GaP (amorphous, film, sputtered at 300 K, not annealed, Tauc-type plot) | lab-measured | optical gap 1.17 eV